Reported measurements

- H2O (P63/mmc, Ih, for O-H, 15 K): bond length (measured) 1.007 Å
- SnS (Cmcm, high-temperature phase, four bonds per Sn in a-c plane, for Sn-S): bond length (measured) 2.965 Å
- TiO2 (I41/amd, anatase, apical bonds, for Ti-O): bond length (measured) 1.98 Å
- La4Re6O19 (for Re-Re): bond length (measured) 2.415 Å